NbSi2 (film, metal on poly-Si, sintered at 900 °C) was studied experimentally, and its resistivity equals 50 μΩ cm.

Cu0.805Zn0.195 (polycrystal, 293 K) was studied experimentally, and its resistivity equals 5.19 μΩ cm.

As measured, Ag (273 K) is found to have a resistivity of 1.53 μΩ cm.

TiSi2 (film, sputtered Ti on Si, vacuum annealed 800 C 60 min) was studied experimentally, and its resistivity equals 16 μΩ cm.

As measured, Al77.5Mn22.5 (quasicrystal, 300 K) is found to have a resistivity of 880 μΩ cm.

As measured, Mg (near room temperature, 298 K) is found to have a resistivity of 4.45 μΩ cm.

As measured, MnTa4S8 (layered crystal, 298 K) is found to have a resistivity of 190 μΩ cm.

As measured, WSi2 (bulk) is found to have a resistivity of 12.5 μΩ cm.